Measured properties

formula	melting point (experimental) [°C]
Ca	853
CaSO4 (monoclinic (high-temperature form))	1450